- RbAl(SO4)2(H2O)12: melting point (experimental) 109 °C
- La2O3: melting point (experimental) 2250 °C
- BeO (β (tetragonal)): melting point (experimental) 2550 °C
- B4Cl4: melting point (experimental) 95 °C